Laboratory data

According to lab measurements, Rh2O3 (I) has a band gap of 1.4 eV. In the laboratory, KF (Fm-3m, NaCl type) shows a band gap of 10.9 eV. According to lab measurements, GaAs (direct, approximate) has a band gap of 1.5 eV. In the laboratory, Cd0.9Zn0.1Te (F-43m, zincblende) shows a band gap of 1.6 eV. In the laboratory, Sr4Ta2O9 (powder, cubic) shows a band gap of 4.8 eV. In the laboratory, ZnS (F-43m, zinc blende, low temperature, transmission and reflectivity) shows a band gap of 3.8 eV. In the laboratory, BN (F-43m, zincblende, 298 K) shows a band gap of 6.2 eV. In the laboratory, AgGaS2 (I-42d, direct) shows a band gap of 2.7 eV.